Experimental results

Experiment gives Mg2SiO4 (forsterite, along c, 300 K) a linear thermal expansion coefficient of 9.8 10⁻⁶/K.
Experiments find that SiO2 (amorphous, substrate, approximate) has a linear thermal expansion coefficient of 0.4 10⁻⁶/K.
Experiment gives MgO (298 to 1773 K) a linear thermal expansion coefficient of 15.11 10⁻⁶/K.
Experiments find that Sn (Fd-3m, α (diamond), 200 K) has a linear thermal expansion coefficient of 4.7 10⁻⁶/K.
Experiment gives HfW1.85V0.15O7.925 (cubic, 431 to 573 K) a linear thermal expansion coefficient of -4.5 10⁻⁶/K.
Experiment gives MnO (273 to 973 K) a linear thermal expansion coefficient of 14.1 10⁻⁶/K.
Experiment gives Mn0.162Ag0.838 (293 K) a linear thermal expansion coefficient of 18.25 10⁻⁶/K.
Experiments find that Sc2(WO4)3 (film, orthorhombic, average linear, pulsed laser deposited film, 298 to 873 K) has a linear thermal expansion coefficient of -3 10⁻⁶/K.
Experiments find that InN (P63mc, wurtzite, along a, 553 K) has a linear thermal expansion coefficient of 5.6 10⁻⁶/K.
Experiments find that LiAlO2 (γ, along a, 1073 K) has a linear thermal expansion coefficient of 7.1 10⁻⁶/K.
Experiments find that MgO (ceramic, periclase, mean up to 100 C) has a linear thermal expansion coefficient of 11.7 10⁻⁶/K.
Experiment gives Ni0.776Cr0.224 (20.4 wt% Cr, 293 to 373 K) a linear thermal expansion coefficient of 13 10⁻⁶/K.
Experiments find that SiO2 (amorphous, fused silica, 460 K) has a linear thermal expansion coefficient of 0.63 10⁻⁶/K.
Experiment gives CaSO4(H2O)2 (gypsum, in (010) plane, 51.3 deg from c, along principal axis III, 298 K) a linear thermal expansion coefficient of 1.35 10⁻⁶/K.
Experiments find that Tl (α, 473 K) has a linear thermal expansion coefficient of 30 10⁻⁶/K.
Experiment gives SiC a linear thermal expansion coefficient of 5.06 10⁻⁶/K.